Researchers measured CuZr2 and found that its melting point is 1000 °C. When Sb4Te7Ge (incongruent, peritectic) is measured, the melting point is 605 °C. When CaO is measured, the melting point is 2930 °C. Researchers measured GeS and found that its melting point is 674 °C. Researchers measured Tl2Se3 (incongruent, approximate) and found that its melting point is 280 °C. Researchers measured ZrO2 and found that its melting point is 2677 °C. When SiI4 is measured, the melting point is 121.5 °C. When PbBr2 (Pnma, orthorhombic) is measured, the melting point is 373 °C. When InP (under dissociation pressure, 15-60 atm) is measured, the melting point is 1060 °C. When H2S is measured, the melting point is -83 °C. Researchers measured MgCl2 and found that its melting point is 718 °C. When Ca4Al2Fe2O10 is measured, the melting point is 1415 °C. Researchers measured ZnSnAs2 (I-42d, chalcopyrite) and found that its melting point is 773 °C. Researchers measured Co2Si (β) and found that its melting point is 1334 °C. When Ce2V2O8 is measured, the melting point is 1832 °C. Researchers measured Cu3SbSe4 (cubic) and found that its melting point is 425 °C.